S (388 K) | measured | heat of fusion 1.7 kJ/mol
AgNO3 | measured | heat of fusion 12 kJ/mol
KOH | measured | heat of fusion 7.5 kJ/mol
Pb | measured | heat of fusion 4.8 kJ/mol
Co2SiO4 | measured | heat of fusion 100 kJ/mol
Cd(NO3)2(H2O)4 | measured | heat of fusion 33 kJ/mol
SnCl2 | measured | heat of fusion 13 kJ/mol
CuCl | measured | heat of fusion 11 kJ/mol
NaCN (I) | measured | heat of fusion 17 kJ/mol
Al2O3 (α) | measured | heat of fusion 111 kJ/mol
Au | measured | heat of fusion 13 kJ/mol
MoCl5 | measured | heat of fusion 19 kJ/mol
Re2O7 | measured | heat of fusion 66 kJ/mol
LiOH (744.3 K) | measured | heat of fusion 21 kJ/mol